- Si (for As): activation energy of diffusion (experimental) 4.1 eV
- Cd0.74Mn0.26Te (Cd-saturated vapour, for Mn, 723 to 1073 K): activation energy of diffusion (experimental) 2.2 eV
- SiO2 (amorphous, vitreous silica, diffusing as H2 molecules, for H): activation energy of diffusion (experimental) 0.45 eV
- ZrSiO4 (I41/amd, zircon, for Th, in the basal plane, 1673 to 1923 K): activation energy of diffusion (experimental) 8.2 eV